How wide is the band gap in Zn₃Pb₃TeP₂O₁₄? It's around 4.9 eV.

ZnBi₂O₆ is known to have a band gap of 1.8 eV.